Measured properties

BaSO4 (baryte) | measured | elastic constant C12 45.9 GPa
Na (300 K) | measured | elastic constant C12 6.1 GPa
Au (fcc) | measured | elastic constant C12 157 GPa
CoO (296 K) | measured | elastic constant C12 143.6 GPa
NH4Cl (solid) | measured | elastic constant C12 9.7 GPa
Mo (bcc) | measured | elastic constant C12 173 GPa
SiO2 (β-quartz, 850 K) | measured | elastic constant C12 16 GPa
KCN | measured | elastic constant C12 11.8 GPa